Values from experiment

| formula | heat capacity [J/(mol K)], experimental |
|---|---|
| GdI3 (298.15 K) | 99 |
| V (293 K) | 26 |
| SrSO4 (Pnma, celestine, 298 K) | 102 |
| Be2SiO4 (phenacite) | 95 |
| TiB2 (298.15 K) | 44 |
| Sb (III, 298 K) | 25 |
| TiC (298.15 K) | 34 |
| KClO3 (298 K) | 100 |
| Bi (293 to 373 K) | 26 |
| BeSO4 (α, 298.15 K) | 86 |
| PtS (P42/mmc, cooperite (B17), 298 K) | 43 |
| Pt (293 K) | 27 |
| CaAl2O4 (300 K) | 120 |
| Cu (mean over 0 to 100 C, 273 to 373 K) | 25 |
| Ru (hcp, 293 K) | 24 |
| Mg (293 K) | 24 |